Reported measurements

compound	defect level above the valence band (lab-measured) [eV]
GaAs (acceptor, substitutional on Ga site, deeper of two levels, for Fe)	0.5
Ge (first acceptor, Au- state, substitutional, for Au)	0.15
GaAs (acceptor, deep, for Cu)	0.37
Si (acceptor, X centre (acceptor-carbon complex), for B-C complex)	0.037
GaAs (d4/d3 transition, Gibbs free energy, for Cr, 400 K)	0.73
GaP (acceptor, neutral state ionization, approximate value, for Ni)	0.5
GaAs (optical ionisation energy, heavily Te-doped, annealed under As vapour, for As vacancy related defect)	0.62
Ge (acceptor, second ionization level, for Cu)	0.3
SiC (R3m, 15R, acceptor, for Ga)	0.32
SiC (P63mc, 6H, acceptor, thermal ionisation energy, for B)	0.39
GaP (acceptor, Ni3+/Ni2+, Ga site, optical threshold, for Ni)	0.62
GaAs (shallow acceptor, approximate value, for Ge)	0.04
Si (for interstitial boron-substitutional boron pair)	0.3
InP (Zn-doped, after 1 MeV electron irradiation, for Frenkel pair)	0.37
Si (3rd Td site configuration, for Fe-B pair)	0.53
Si (acceptor, for In)	0.16
Si (donor, for Hg)	0.25
SiC (R3m, 15R, acceptor, one of several inequivalent sites, for Ga)	0.28
InN (P63mc, wurtzite, acceptor, for Mg)	0.06
Si (single donor level (0/+), negative-U ordering, for vacancy)	0.05
Si (donor, for Au-Cr pair)	0.35
Si (double donor, substitutional, for Pd)	0.14
Si (interstitial, +/++ transition, emission activation energy, for Al)	0.23
Si (hole trap, electron irradiated, for divacancy)	0.17